Q: What density has been measured for Ca(ClO2)2 (298 K)?
A: 2.71 g/cm³.

Q: What density has been measured for C (graphite, theoretical (pore-free) density)?
A: 2.22 g/cm³.

Q: What density has been measured for Rb2ZnSn2S6 (monoclinic, X-ray density, 183 K)?
A: 3.569 g/cm³.

Q: What density has been measured for EuSF (P4/nmm, tetragonal PbFCl type)?
A: 6.669 g/cm³.

Q: What density has been measured for La2Si2O7 (monoclinic)?
A: 4.85 g/cm³.

Task: give the experimental result for Pt7Cu (Fm-3m, kitagohaite, Ca7Ge type).
Answer: density 19.958 g/cm³

Q: What density has been measured for Pa2O5 (cubic fluorite-related)?
A: 11.14 g/cm³.

Task: give the experimental result for Mo2B (tetragonal).
Answer: density 9.26 g/cm³

Task: give the experimental result for UO2 (theoretical density, 298 K).
Answer: density 10.97 g/cm³

Q: What density has been measured for Ca3(PO4)2 (powder, amorphous powder)?
A: 3.14 g/cm³.

Task: give the experimental result for Cr(NH3)6MnF6 (Pa-3).
Answer: density 2.1 g/cm³

Q: What density has been measured for Cu3AsS4?
A: 4.44 g/cm³.

Task: give the experimental result for Al2O3 (polycrystal, Lucalox, 298 K).
Answer: density 3.972 g/cm³

Q: What density has been measured for Li2S2O6(H2O)2 (orthorhombic)?
A: 2.158 g/cm³.

Q: What density has been measured for U (γ, bcc, 1078 K)?
A: 18.06 g/cm³.

Q: What density has been measured for RbI?
A: 3.554 g/cm³.